Laboratory data

SmOs2Zn20 (Fd-3m, CeCr2Al20 type, approximate value) | experimental | Curie temperature 3 K
La0.667Ca0.333MnO3 (film, approximate, 200 A layer in SrTiO3/YBa2Cu3O7-d/SrTiO3 heterostructure) | experimental | Curie temperature 140 K
Er3Fe5O12 (garnet) | experimental | Curie temperature 556 K
Ni2Ba2Fe12O22 (hexagonal ferrite (magnetoplumbite type)) | experimental | Curie temperature 663 K
HoFe2H4.5 (powder) | experimental | Curie temperature 287 K
Fe0.65Ni0.35 (fcc, Invar) | experimental | Curie temperature 520 K
NdMn2Ge1.6Si0.4 (I4/mmm, polycrystal, ThCr2Si2 type, approximate; Mn sublattice, canted ferromagnet below, antiferromagnetic above) | experimental | Curie temperature 330 K
YFe4Co6Si2 (I4/mmm, ThMn12 type) | experimental | Curie temperature 820 K
Dy0.6Ho0.4Al2 (in a field of 19 kOe) | experimental | Curie temperature 61 K
MnNi3 (disordered) | experimental | Curie temperature 132 K
Mn5Ge3 | experimental | Curie temperature 298 K
Ba5.4Mg1.3Zn0.7Ti2.9Fe11.7O31 (18H) | experimental | Curie temperature 357 K
Dy (ferromagnetic to helical transition) | experimental | Curie temperature 90 K
HgCr1.7In0.3Se4 | experimental | Curie temperature 73 K
Mn5Ge3 (film, 150 nm epitaxial film on Ge(111)) | experimental | Curie temperature 297 K
Ni2MnSn (Fm-3m, L2_1 Heusler) | experimental | Curie temperature 342 K
Pr0.65Sr0.35MnO3 | experimental | Curie temperature 295 K
SmFe10V2 (I4/mmm, ThMn12 type) | experimental | Curie temperature 610 K
MnSi (B20, helimagnetic to paramagnetic transition) | experimental | Curie temperature 30 K
Co60B28C12 (amorphous) | experimental | Curie temperature 377 K
(Gd0.20Co0.80)0.856Mo0.144 (amorphous) | experimental | Curie temperature 335 K
Sm2(Co0.6Fe0.4)17 | experimental | Curie temperature 1080 K
Er0.9Dy0.1 | experimental | Curie temperature 31 K
Gd0.45Er0.55NiAl | experimental | Curie temperature 23 K